compound, source, thermal conductivity [W/(m K)]
"Be (polycrystal, grade S-200-FH)", measured, 216
"Al2O3 (α, lightly Cr-doped (ruby), along c, 293 K)", measured, 35